Reported measurements

Researchers measured PbCO3 (cerussite) and found that its static permittivity is 23.1.

When Li2.08TiO3 (ceramic, rock salt structure, microwave frequency, nominal composition with excess Li) is measured, the static permittivity is 24.6.

Researchers measured Pb0.6Ba0.4Nb2O6 (ceramic) and found that its static permittivity is 1800.

Researchers measured Ba(Sn0.226Zn0.258Nb0.516)O3 (ceramic, microwave frequency) and found that its static permittivity is 32.

When C (Fd-3m, diamond, at 1-10 kHz, 300 K) is measured, the static permittivity is 5.7.

When Ba4Nd6.5333Bi2.8Ti18O54 (ceramic, microwave) is measured, the static permittivity is 103.3.

Researchers measured ErAlO3 (ceramic, perovskite, at microwave frequency) and found that its static permittivity is 16.

Researchers measured BeO (ceramic, at MHz, 99.6% pure) and found that its static permittivity is 6.5.

Researchers measured GaAs (Cr-doped semi-insulating, microwave substrate) and found that its static permittivity is 13.

When Ba3Nd2Ti2Nb2O15 (at microwave frequency) is measured, the static permittivity is 46.8.

Researchers measured Ba4Sm9.3333Ti14.4Sn3.6O54 (ceramic, microwave frequency) and found that its static permittivity is 59.

Researchers measured LiTaO3 (effective value for high-frequency thickness-mode transducer, along c) and found that its static permittivity is 43.

Researchers measured PbTe and found that its static permittivity is 388.

When PbTiO3 (perovskite, approximate, c-axis (polar axis) oriented, along c) is measured, the static permittivity is 100.

When Sr0.07K0.45Bi0.47TiO3 (ceramic, 298 K) is measured, the static permittivity is 870.

Researchers measured KH2AsO4 (constant strain (clamped), along a) and found that its static permittivity is 53.

Researchers measured SrTiO3 (perovskite, 77 K) and found that its static permittivity is 1900.

When Y3Ga5O12 (ceramic, sintered at 1500 C) is measured, the static permittivity is 11.56.

Researchers measured GaAs (F-43m, zincblende, 4 K) and found that its static permittivity is 12.9.

When Ba8Ta6Ni0.5Zn0.5O24 (ceramic, microwave frequency) is measured, the static permittivity is 27.4.

Researchers measured ZnAl2O4 (Fd-3m, ceramic, spinel, microwave frequency, sintered at 1425 C) and found that its static permittivity is 8.5.

Researchers measured LiH3(SeO3)2 (Pc, along ferroelectric axis, along perpendicular to (001), 298 K) and found that its static permittivity is 30.

When ZnO (P63mc, wurtzite, in the basal plane) is measured, the static permittivity is 8.5.

Researchers measured MgO (cubic, approximate value) and found that its static permittivity is 10.

Researchers measured Al2O3 (ceramic, 99.6% pure, microwave substrate) and found that its static permittivity is 9.9.

Researchers measured Al2O3 (ceramic, 99.9% alumina, at 1 kHz) and found that its static permittivity is 9.9.

Researchers measured SiO2 (amorphous, silica glass fibre, 99.9% pure) and found that its static permittivity is 3.78.

Researchers measured BaTiO3 (P4mm, tetragonal, constant stress, [111]-poled engineered domains, 12 um domain size, along [111]) and found that its static permittivity is 1921.

Researchers measured Rb2MnCl4 (I4/mmm, K2NiF4 type, along c, 300 K) and found that its static permittivity is 6.7.

When CuCl (F-43m, zincblende, frequency-independent, 83 K) is measured, the static permittivity is 7.4.

Researchers measured Ta2O5 (film, β, MOSD film on Pt, thicker than 51 nm, O2 annealed at 700 C) and found that its static permittivity is 51.

Researchers measured MgO (Fm-3m, periclase, at 10^2-10^8 Hz) and found that its static permittivity is 9.65.